Values from experiment

formula	unit cell (measured)
VFe2O3F (Fd-3m, spinel)	a = 8.46 Å
ScRu3C (Pm-3m, filled Cu3Au type, slightly carbon-deficient ScRu3C1-x, in equilibrium with Ru and C)	a = 4.03 Å
Ge9Sb2Te12 (trigonal)	a = 4.19 Å, c = 125.19 Å
K2BaFe(NO2)6	a = 10.45 Å
Th2Se5 (P42/nmc, tetragonal)	a = 5.62 Å
Na4.5(Se2)0.35(H2O)2Al4Si8O24 (cancrinite type)	a = 12.64 Å, c = 5.16 Å
Pb10(PO4)4(SiO4)2 (P63/m, apatite)	c = 7.31 Å
HfC (face-centred cubic)	a = 4.64 Å
Ni2SiO4 (olivine)	a = 4.73 Å, b = 10.13 Å, c = 5.92 Å
YFeMnO4 (R-3m, (1,1)-type)	a = 3.5 Å, c = 25.46 Å
Ba(VO)2(PO4)2	a = 5.22 Å, b = 9.17 Å, c = 16.32 Å
KBr (Fm-3m, NaCl type, 298 K)	a = 6.6 Å